Experimental results

compound	standard entropy (experimental) [J/(mol K)]
AgCNO (298 K)	121